| compound | Vickers hardness [kgf/mm²], measured |
|---|---|
| ZrO2 (673 K) | 650 |
| CuAl | 628 |